{"formula": "Co2ZrAl (Fm-3m, L2_1, for Co)", "source": "lab-measured", "effective paramagnetic moment [μB]": 1.33}